formula, source, density [g/cm³]
Co(NH3)6I3, measured, 2.63
Cs (solid phase), measured, 1.9
"Hg (solid, 234.35 K)", measured, 14.193
TiB2 (ceramic), measured, 4.48
"U0.659Zr0.341Al2 (Fd-3m, MgCu2 type (C15))", measured, 7.1
AgBr (cubic), measured, 6.44
"Zr2Si (I4/mcm, CuAl2 type)", measured, 5.99
Rh (cubic), measured, 12.4
"Sc (hcp, 298 K)", measured, 2.99
"MnSi (cubic, theoretical density)", measured, 5.85
FeWO4 (ferberite), measured, 7.521
(NH4)2WS4 (298 K), measured, 2.71